Laboratory data

Q: What melting point has been measured for Nb2C?
A: 2927 °C.

Q: What melting point has been measured for Cr2O3?
A: 2437 °C.

Q: What melting point has been measured for CO2 (solid, triple point, above ambient pressure)?
A: -56.56 °C.

Task: give the experimental result for PSBr3(H2O).
Answer: melting point 35 °C

Q: What melting point has been measured for NbO2 (rutile)?
A: 1915 °C.

Task: give the experimental result for Ca4Al2Fe2O10.
Answer: melting point 1410 °C

Q: What melting point has been measured for CaB4O7 (congruency uncertain)?
A: 986 °C.

Q: What melting point has been measured for Na2CO3(H2O)10 (natron)?
A: 34.5 °C.

Q: What melting point has been measured for Fe12S13 (liquidus maximum, FeS1.09 composition, sealed silica tube)?
A: 1190 °C.

Q: What melting point has been measured for Pd?
A: 1554.8 °C.

Task: give the experimental result for Si2Br6 (orthorhombic crystal).
Answer: melting point 95 °C

Task: give the experimental result for Se (hexagonal (grey)).
Answer: melting point 221 °C

Task: give the experimental result for Ni3Al (gamma', fcc).
Answer: melting point 1378 °C

Task: give the experimental result for UB2.
Answer: melting point 2400 °C

Task: give the experimental result for SiO2 (β-quartz, metastable melting on fast heating).
Answer: melting point 1600 °C

Q: What melting point has been measured for AlN (P63mc, wurtzite, under 100-500 atm nitrogen)?
A: 2750 °C.

Task: give the experimental result for Sr2InF7 (incongruent).
Answer: melting point 826 °C

Q: What melting point has been measured for Mg2Al4Si5O18?
A: 1471 °C.

Q: What melting point has been measured for K (bcc)?
A: 63.38 °C.

Task: give the experimental result for Rb3BeF5.
Answer: melting point 725 °C

Q: What melting point has been measured for Ga3Gd5 (incongruent)?
A: 1090 °C.

Q: What melting point has been measured for SeF6 (under 0.2 MPa)?
A: -34.6 °C.

Task: give the experimental result for CeBr3 (P63/m).
Answer: melting point 732 °C

Q: What melting point has been measured for Si(CNS)4?
A: 143.8 °C.

Task: give the experimental result for Ca3B2O6.
Answer: melting point 1492 °C

Q: What melting point has been measured for Cd(NO3)2(H2O)4?
A: 59.4 °C.

Task: give the experimental result for CaCr2O4.
Answer: melting point 2090 °C

Task: give the experimental result for KH2PO4 (tetragonal, melt decomposes).
Answer: melting point 256 °C

Task: give the experimental result for Tl2Sn2Se5 (incongruent).
Answer: melting point 472 °C

Task: give the experimental result for SrSi2 (congruent).
Answer: melting point 1150 °C

Q: What melting point has been measured for V?
A: 1920 °C.

Q: What melting point has been measured for H2SO4?
A: 10 °C.